Ca2Mn(PO4)2(H2O)2 (fairfieldite, mean over PO4 tetrahedra, for P-O) | experimental | bond length 1.5 Å
HoN (Fm-3m, NaCl type (B1), for Ho-N) | experimental | bond length 2.4 Å
RbTiOPO4 (mean of six bonds, Ti2 octahedron, for Ti-O) | experimental | bond length 2 Å
BeH2 (tetrahedral metal coordination, for Be-H) | experimental | bond length 1.4 Å
Na2Ca3Al2F14 (I213, verneite, mean, 8-coordinate Ca, for Ca-F) | experimental | bond length 2.4 Å
Zn(H2O)6Zn3(Re6Se8(CN)6)2(H2O)18 (mean distance, for Re-Se) | experimental | bond length 2.5 Å
Cs2As2F8O2 (for As-F) | experimental | bond length 1.7 Å
TiO2 (Pbcn, TiO2(II), α-PbO2 type, two longer bonds of the octahedron, for Ti-O) | experimental | bond length 2 Å
Fe2Si2O6 (Pbca, orthopyroxene, shortest M2-O bond (O2B), for Fe-O) | experimental | bond length 2 Å
Co2SiO4 (Pnma, olivine, mean Si-O distance, for Si-O, 297 K) | experimental | bond length 1.6 Å
Yb (P63/mmc, γ (hcp), low-temperature phase, stable below 270 K, for Yb-Yb) | experimental | bond length 3.9 Å
DyCoC2 (Amm2, CeNiC2 type, for C-C) | experimental | bond length 1.4 Å
ZrO2 (monoclinic, third type II bond of ZrO7 polyhedron, for Zr-O) | experimental | bond length 2.2 Å
Rh (ccp, for Rh-Rh) | experimental | bond length 2.7 Å
NaSn2F5 (bridging Sn-F, for Sn-F) | experimental | bond length 2.2 Å
NiSb2 (Pnnm, marcasite/loellingite type, for Sb-Sb, 298 K) | experimental | bond length 2.9 Å